Co21Nb2B6 (Fm-3m, Cr23C6 type) by measurement -> Curie temperature 491 K
CrTe2 (P-3m1, 1T) by measurement -> Curie temperature 310 K
Fe(Rh0.944Ir0.056)1.08 by measurement -> Curie temperature 643 K
Ba3Zn2Fe24O41 (Z-type) by measurement -> Curie temperature 633 K